Experimental results

Pb3(SeO3)Cl4(H2O) (orlandiite, triclinic) was studied experimentally, and its unit cell equals b = 8.428 Å.
As measured, In3SbTe2 (cubic, metastable at room temperature, quenched) is found to have a unit cell of a = 6.126 Å.
CaDy0.5Ta0.5O3 (monoclinic perovskite) was studied experimentally, and its unit cell equals a = 4.03 Å, b = 4.03 Å, c = 4.03 Å.
TlYb (Pm-3m, CsCl type, 298 K) was studied experimentally, and its unit cell equals a = 3.826 Å.
As measured, Zn(OH)2 (orthorhombic) is found to have a unit cell of a = 5.17 Å, b = 8.547 Å, c = 4.93 Å.
K2Pb2Si2O7 was studied experimentally, and its unit cell equals a = 5.63 Å, c = 7.59 Å.
As measured, PdO (tetragonal) is found to have a unit cell of a = 3.035 Å, c = 5.325 Å.
As measured, Sm (P63/mmc, β, hcp (Mg type), hcp phase stabilised by impurities, 723 K) is found to have a unit cell of a = 3.663 Å, c = 5.845 Å.
SiO2 (silicalite) was studied experimentally, and its unit cell equals a = 20.07 Å, b = 19.92 Å, c = 13.42 Å.
FePt (tetragonal, primitive tetragonal cell) was studied experimentally, and its unit cell equals a = 2.72 Å, c = 3.72 Å.
Mg3Si4O10(OH)2 (talc, triclinic P-1 cell) was studied experimentally, and its unit cell equals a = 5.291 Å.
As measured, La1.85Ba0.15CuO4 (I4/mmm, powder, tetragonal I4/mmm, 295 K) is found to have a unit cell of a = 3.787 Å, c = 13.288 Å.
As measured, KTiOAsO4 is found to have a unit cell of c = 10.789 Å.
As measured, F2 (β (cubic)) is found to have a unit cell of a = 6.67 Å.
As measured, Co3N (L'3, subcell of superstructure) is found to have a unit cell of a = 2.66 Å, c = 4.35 Å.
As measured, BeCu2 (β cI2) is found to have a unit cell of a = 2.8 Å.